Researchers measured NaVF4 (monoclinic, 298 K) and found that its unit cell is a = 7.9 Å, b = 5.33 Å, c = 7.55 Å.
Researchers measured SnSb (stistaite, trigonal) and found that its unit cell is a = 8.648 Å, c = 10.675 Å.
Researchers measured Au0.425In0.575Li (ordered Zintl phase) and found that its unit cell is a = 6.517 Å.
Researchers measured CdGa2Se4 (I-4, thiogallate type) and found that its unit cell is c = 10.77 Å.
When TmTiO3 (orthorhombic) is measured, the unit cell is b = 5.647 Å, c = 7.607 Å.
Researchers measured ZrB (Fm-3m, NaCl type) and found that its unit cell is a = 4.65 Å.
When RhSb3 (Im-3, skutterudite) is measured, the unit cell is a = 9.226 Å.
When Eu6Ga2P6 (orthorhombic) is measured, the unit cell is a = 18.543 Å, b = 6.335 Å, c = 12.276 Å.
When Tl3Co(NO2)6 (cubic) is measured, the unit cell is a = 10.72 Å.
When Dy (P63/mmc, hcp, 298 K) is measured, the unit cell is c = 5.666 Å.
Researchers measured SnI4(S8)2 (orthorhombic) and found that its unit cell is a = 20.83 Å, b = 21.76 Å, c = 11.41 Å.
When ZnB22 (R-3m) is measured, the unit cell is a = 11 Å, c = 24.04 Å.